Laboratory data

## CuO (film, 1s, C 1s at 284.8 eV, for O)
Experimental results
core-level binding energy: 529.7 eV

## Al ((111) face, 2p3/2, metal, for Al)
Experimental results
core-level binding energy: 72.5 eV

## W (O2, for W)
Experimental results
core-level binding energy: 47 eV

## Ca (2p1/2, for Ca)
Experimental results
core-level binding energy: 350.3 eV

## Cu3AsS4 (Pmn21, enargite, As 3d5/2, higher-energy of two fitted components, natural mineral surface, for As)
Experimental results
core-level binding energy: 43.3 eV

## K3Fe(CN)6 (2p3/2, for K)
Experimental results
core-level binding energy: 292.9 eV

## Al2O3 (film, 2p, in mixed tribofilm, for Al)
Experimental results
core-level binding energy: 74.5 eV

## Ru (3d5/2, for Ru)
Experimental results
core-level binding energy: 279.9 eV

## Sb (3s, for Sb)
Experimental results
core-level binding energy: 946 eV

## V2O5 (powder, V 2p3/2, for V)
Experimental results
core-level binding energy: 518.3 eV

## BiOCl (powder, 2p, 2% Dy-doped, etched, for Cl)
Experimental results
core-level binding energy: 198.95 eV

## U (5p1/2, relative to Fermi level, for U)
Experimental results
core-level binding energy: 260 eV

## CaWO4 (I41/a, scheelite, W 4f, C 1s at 284.8 eV, for W)
Experimental results
core-level binding energy: 35.31 eV

## K2PdBr4 (3d, for Br)
Experimental results
core-level binding energy: 69.6 eV

## CoO (Fm-3m, rock salt, 2p3/2, for Co)
Experimental results
core-level binding energy: 780.2 eV

## SiO2 (amorphous, film, Si 2p, photooxidised layer about 1 nm thick on oxidised polyimide, for Si)
Experimental results
core-level binding energy: 103.6 eV

## ZnO (O 1s, lattice O, tentative assignment, in CaO-ZnO mixed powder, for O)
Experimental results
core-level binding energy: 530.2 eV

## Fe (3p, for Fe)
Experimental results
core-level binding energy: 52.9 eV

## Ni(OH)2 (β, 2p3/2, uncharged electrode material, referenced to C 1s 284.6 eV, for Ni)
Experimental results
core-level binding energy: 855.8 eV

## KCl (1s, relative to vacuum level, for Cl)
Experimental results
core-level binding energy: 2825.2 eV

## NiAl2O4 (2p3/2, for Ni)
Experimental results
core-level binding energy: 857.2 eV

## W (3d5/2, for W)
Experimental results
core-level binding energy: 1810 eV

## In (4p3/2, for In)
Experimental results
core-level binding energy: 73.5 eV

## Mg (2s, for Mg)
Experimental results
core-level binding energy: 88.55 eV